| compound | optical gap [eV], lab-measured |
|---|---|
| SnO (amorphous, film, direct allowed Tauc fit, sol-gel spin coated at 3000 rpm, Burstein-Moss widened, Tauc plot) | 3.08 |
| InAs (near-intrinsic, 300 K) | 0.36 |
| SnO2 (film, 20% Mg-doped, spin-coated, transmission Tauc plot) | 3.95 |
| PdSe2 (10.5 nm thick nanosheet) | 0.34 |
| Zn2SiO4 (approximate, layer formed by oxidising Zn-implanted silica at 900 C, optical absorption edge) | 5.3 |
| ZrTe5 (3e+16 carriers per cm³, low-carrier sample A, absorption onset well above the 6 meV band gap, optical conductivity) | 0.03 |
| Pt0.97S2 (P-3m1, trigonal, indirect) | 0.95 |
| PbTe (probably low, optical) | 0.19 |
| CdS (film, hexagonal, chemical bath film, Cu-coated, annealed in air at 150 C, Cu-diffused, transmittance derivative) | 2.62 |
| GaSb (extrapolated intrinsic absorption edge, infrared absorption, 290 K) | 0.7 |
| SiC (P63mc, 6H, indirect, 298 K) | 2.86 |
| ZnS (film, thinner MOCVD film, mixed hexagonal 2H and cubic 3C, optical absorption edge) | 3.7 |
| Fe2O3 (amorphous, film, direct, electrodeposited, X-ray amorphous) | 2.2 |
| BiSeI (light polarised E perpendicular to c, in the basal plane) | 1.32 |
| SiC (F-43m, 3C, approximate, 300 K) | 2.2 |
| TiO2 (I41/amd, anatase, indirect, approximate) | 3.2 |
| Ag0.17In0.17Zn1.66S2 (solid solution of ZnS and AgInS2) | 2.4 |
| BiOBr (powder, tetragonal, particles with dominant {001} facets, UV-vis diffuse reflectance) | 3.15 |
| Al2O3 (film, γ, transmittance cutoff, VUV transmittance, 298 K) | 7.3 |
| MoTe2 (P63/mmc, 2H, slightly Te-deficient, MoTe2-x with x 0.01-0.1) | 1.1 |
| In2Zn5O8 (film, optical absorption) | 3.12 |
| ZnO (P63mc, film, wurtzite, sol-gel, solution 2, preheated 250 C, annealed 800 C, optical transmittance) | 3.27 |
| La2SiO5 (undoped, indirect-allowed Tauc plot, diffuse reflectance) | 4.94 |
| InSb (approximate transmission edge) | 0.18 |
| LiNbO3 (film, direct transition, polycrystalline film grown in Ar(60%)+O2(40%), optical absorption) | 4.0 |
| CuInSe2 (film, spray deposited) | 0.9 |
| GaN (film, optical absorption derivative) | 3.37 |
| CuIn0.87Al0.13Se2 (film) | 1.15 |
| Cu2O (film, direct, as-deposited, Tauc plot) | 2.05 |
| SbSBr (E perpendicular to c, in the basal plane, 298 K) | 2.26 |
| Ge0.07GaN (P63mc, film, 5e+17 carriers per cm³, wurtzite, direct, n-type, sputtered at 300 C, 120 W, UV-Vis absorption, 298 K) | 3.05 |
| Fe2O3 (film, α, optical transmission) | 1.97 |